Experimental results

## Y2O3 (ceramic, black, H2-treated, 99% purity, 0.5-4% porosity, 1773 K)
Measured results
thermal conductivity: 4.5 W/(m K)

## TiN (ceramic, 298 K)
Measured results
thermal conductivity: 30 W/(m K)

## Si
Measured results
thermal conductivity: 138 W/(m K)

## Mg0.08Fe1.92SiO4 (polycrystal, olivine, 298 K)
Measured results
thermal conductivity: 3.16 W/(m K)

## SiO2 (α-quartz, from thermal diffusivity, density and heat capacity, along c)
Measured results
thermal conductivity: 12 W/(m K)

## K2Ti6O13 (ceramic, 2.2% porosity, 500 K)
Measured results
thermal conductivity: 2.56 W/(m K)

## NaBr (sample pressed at 8000 atm, 83 K)
Measured results
thermal conductivity: 5 W/(m K)

## WC (293 K)
Measured results
thermal conductivity: 84.2 W/(m K)

## MgO (periclase, 80 K)
Measured results
thermal conductivity: 450 W/(m K)

## NaCl (polycrystal, pressed at 8,000 atm, 83 K)
Measured results
thermal conductivity: 25.1 W/(m K)

## BeO (1273 K)
Measured results
thermal conductivity: 18.8 W/(m K)

## Sb (R-3m, α-As type)
Measured results
thermal conductivity: 25.9 W/(m K)